Experimental results

Researchers measured Fe (Im-3m, α, bcc, paramagnetic range, for Cr) and found that its diffusion prefactor D0 is 8.52 cm²/s.
Researchers measured Si (for As) and found that its diffusion prefactor D0 is 0.44 cm²/s.